Experiments find that NaBr (1s, for Na) has a core-level binding energy of 1071.7 eV.

Experiment gives KBr (2s, for K) a core-level binding energy of 378.8 eV.

Experiment gives V2O3 (film, V 2p, oxide formed on Zr-V-N film worn at 300 C, for V) a core-level binding energy of 515.3 eV.

Experiment gives RbF (3d5/2, for Rb) a core-level binding energy of 110.8 eV.